Researchers measured Gd2Co14B (powder, 4.2 K) and found that its saturation moment per atom is 0.312 μB.
Researchers measured Mn3.3Ga0.7N (Pm-3m, perovskite, 0 K) and found that its saturation moment per atom is 0.272 μB.